Values from experiment

- NaCu4Sb2 (R-3m, CaCu4P2 type): unit cell (measured) a = 4.26 Å, c = 25.41 Å
- TiPd (B19): unit cell (measured) a = 4.57 Å, b = 2.82 Å, c = 4.9 Å
- K1.54Mg0.77Ti7.23O16 (I4/m, hollandite, 919 K): unit cell (measured) a = 10.2 Å, c = 2.99 Å
- Cu3Mg2Si (P63/mmc, MgZn2 type (C14), low-temperature phase): unit cell (measured) a = 5.01 Å, c = 7.89 Å
- KNa2 (P63/mmc, C14): unit cell (measured) a = 7.5 Å, c = 12.29 Å
- C (carbolite I, hexagonal): unit cell (measured) a = 11.92 Å, c = 10.62 Å
- Ba(Zn0.5W0.5)O3 ((NH4)3FeF6 type): unit cell (measured) a = 8.12 Å
- Cr2.4Pt1.7C (Pm-3m, perovskite): unit cell (measured) a = 3.82 Å
- Cs2NaFe(CN)6: unit cell (measured) a = 10.87 Å, b = 7.71 Å, c = 7.57 Å
- PbClF (tetragonal): unit cell (measured) a = 4.09 Å, c = 7.21 Å
- KRb2C60 (fcc): unit cell (measured) a = 14.34 Å
- Cu2CoSnSe4 (cubic): unit cell (measured) a = 5.7 Å
- K2UO4 (powder, tetragonal): unit cell (measured) a = 4.31 Å, c = 13.09 Å
- CsFeF3 (Pm-3m, cubic perovskite, metastable high-pressure phase): unit cell (measured) a = 4.28 Å
- BaTiO3 (orthorhombic, a axis parallel to cubic a, 273 K): unit cell (measured) a = 3.99 Å
- KMg3AlSi3O10(OH)2 (phlogopite 1M, 298 K): unit cell (measured) a = 5.33 Å, b = 9.21 Å, c = 10.31 Å
- Ti (Im-3m, bcc, high-temperature phase, above 885 C): unit cell (measured) a = 3.3 Å
- SiC (R3m, 15R): unit cell (measured) a = 3.08 Å, c = 37.8 Å
- Gd2Ti2O7 (Fd-3m): unit cell (measured) a = 10.17 Å
- ZnO (P63mc, powder, wurtzite, doped with 1 mol% Eu): unit cell (measured) a = 3.26 Å, c = 5.22 Å
- NiS (R3m, powder, millerite): unit cell (measured) c = 3.16 Å
- (NH4)2UF6 (γ, orthorhombic): unit cell (measured) a = 4.05 Å, b = 7.03 Å, c = 11.76 Å
- LaBi (cubic): unit cell (measured) a = 6.58 Å
- Ca4Si6O15(OH)2(H2O)4 (gyrolite, pseudohexagonal cell): unit cell (measured) a = 9.72 Å
- Hg2.858TaF6 (monoclinic, pseudo-tetragonal I41/amd cell, ordered Hg chains, 150 K): unit cell (measured) a = 7.63 Å, c = 12.61 Å
- RbCNO (tetragonal, KN3 type): unit cell (measured) a = 6.35 Å, c = 7.38 Å
- Eu4Sb2Te (I-43d, anti-Th3P4 type): unit cell (measured) a = 9.81 Å
- PbO (yellow, orthorhombic, 300 K): unit cell (measured) a = 5.89 Å, c = 5.49 Å
- Cd0.7Zn0.3S (film, hexagonal, nanocrystalline, about 2 nm crystallites, single broad peak, along c): unit cell (measured) c = 6.56 Å
- Bi3Fe5O12 (Ia-3d, film, garnet, epitaxial (111) film on garnet substrate): unit cell (measured) a = 12.62 Å
- NaH (Fm-3m, rock salt): unit cell (measured) a = 4.89 Å
- YVO4 (I41/amd, ZrSiO4 type): unit cell (measured) a = 7.13 Å